Laboratory data

MnF3 (distorted ReO3 type, for Mn) was studied experimentally, and its effective paramagnetic moment equals 5 μB.
As measured, EuLu2S4 (I-43d, Th3P4 type, for Eu) is found to have an effective paramagnetic moment of 6.8 μB.
As measured, GdB4 (powder, for Gd) is found to have an effective paramagnetic moment of 8 μB.
As measured, NdFeO3 (Pnma, for Nd) is found to have an effective paramagnetic moment of 3.6 μB.
As measured, MnSeO4(HgO)2 (powder, for Mn, 293 K) is found to have an effective paramagnetic moment of 5.3 μB.
Sm3Co11B4 (P6/mmm, for Co) was studied experimentally, and its effective paramagnetic moment equals 2.3 μB.
SmRh4B4 (Curie-Weiss fit plus Van Vleck term, for Sm) was studied experimentally, and its effective paramagnetic moment equals 0.63 μB.
As measured, CsAgF3 (Pnma, GdFeO3 type, for Ag) is found to have an effective paramagnetic moment of 0.65 μB.
As measured, Al80Mn20 (icosahedral quasicrystal, average over all Mn atoms, for Mn) is found to have an effective paramagnetic moment of 1.4 μB.
As measured, Co3O4 (Fd-3m, spinel, per tetrahedral Co2+, Co3+ nonmagnetic, for Co, 300 to 1000 K) is found to have an effective paramagnetic moment of 4.1 μB.
As measured, Eu (metal, for Eu) is found to have an effective paramagnetic moment of 8.3 μB.
As measured, AmI2 (for Am, 37 to 180 K) is found to have an effective paramagnetic moment of 6.7 μB.
LiNiPO4 (Pnma, orthorhombic, for Ni) was studied experimentally, and its effective paramagnetic moment equals 3.4 μB.
As measured, TmCoSi2 (Cmcm, CeNiSi2 type, for Tm) is found to have an effective paramagnetic moment of 7.8 μB.
As measured, UIrGe (modified Curie-Weiss fit with temperature-independent term, for U, along b) is found to have an effective paramagnetic moment of 2.3 μB.
NpS (Fm-3m, NaCl type, for Np) was studied experimentally, and its effective paramagnetic moment equals 2.1 μB.
Eu (Im-3m, for Eu) was studied experimentally, and its effective paramagnetic moment equals 8 μB.
KO2 (I4/mmm, CaC2 type, per O2- superoxide anion, room-temperature phase, for O) was studied experimentally, and its effective paramagnetic moment equals 2 μB.
As measured, NdCo2Ge2 (for Nd) is found to have an effective paramagnetic moment of 4.1 μB.
HoH2 (polycrystal, for Ho) was studied experimentally, and its effective paramagnetic moment equals 9.9 μB.
CrBr3 (Curie-Weiss fit above about 130 K, for Cr) was studied experimentally, and its effective paramagnetic moment equals 3.9 μB.
As measured, ErSi2 (P6/mmm, C32, for Er) is found to have an effective paramagnetic moment of 9.3 μB.
UBe13 (for U) was studied experimentally, and its effective paramagnetic moment equals 3.4 μB.
Ce (β, for Ce, 298 K) was studied experimentally, and its effective paramagnetic moment equals 2.6 μB.
Cr7S8 (for Cr, 475 to 575 K) was studied experimentally, and its effective paramagnetic moment equals 5.2 μB.
As measured, Cs2CrCl4(H2O)2 (approximate, common value for the salt series, for Cr, 90 to 295 K) is found to have an effective paramagnetic moment of 4.8 μB.
Gd3Rh2 (polycrystal, Y3Rh2 type, for Gd) was studied experimentally, and its effective paramagnetic moment equals 8.3 μB.
As measured, MnAs0.9P0.1 (MnP type, low-spin state, above Néel temperature, below structural transition, for Mn) is found to have an effective paramagnetic moment of 2.1 μB.
As measured, Sr2CoO4 (K2NiF4 type, for Co) is found to have an effective paramagnetic moment of 3.7 μB.
FeI2 (P-3m1, CdI2 type, for Fe) was studied experimentally, and its effective paramagnetic moment equals 5.4 μB.
YbH2 (apparent value from temperature-independent paramagnetism, for Yb, 300 K) was studied experimentally, and its effective paramagnetic moment equals 0.19 μB.
As measured, VCl2 (at the stated temperature, no Weiss correction, for V, 298 K) is found to have an effective paramagnetic moment of 2.4 μB.